The band gap of YFe4P12 is 0 eV, as it is metallic. Ni3P is a metallic conductor, and has no band gap.